[measured] Mg: melting point = 650 °C
[measured] Li2BeF4 (R-3, willemite type): melting point = 470 °C